Cs2Te (photoemission threshold) | experimental | ionisation energy 3.5 eV
CuI (photoemission threshold) | experimental | ionisation energy 6 eV
GaAs (film, (001) face, c(2x8) reconstruction) | experimental | ionisation energy 5.55 eV
GaSb | experimental | ionisation energy 4.76 eV
Si ((111) face, (2x1) reconstructed surface) | experimental | ionisation energy 5.3 eV
Si ((111) face, cleaved surface) | experimental | ionisation energy 5.15 eV
GaSb ((110) face, 1x1 surface) | experimental | ionisation energy 4.79 eV
InP ((100) face, cleaned and annealed surface) | experimental | ionisation energy 5.65 eV
Cs3Sb (film, photoemission threshold, approximate, unoxidised surface) | experimental | ionisation energy 2 eV
Li3Bi | experimental | ionisation energy 3.6 eV
Si | experimental | ionisation energy 5.2 eV
CdTe (photothreshold) | experimental | ionisation energy 5.78 eV